Si (for B substitutional-vacancy pair) by measurement -> defect level above the valence band 0.31 eV
GaAs (acceptor, related to presence of Si, for As vacancy complex) by measurement -> defect level above the valence band 0.22 eV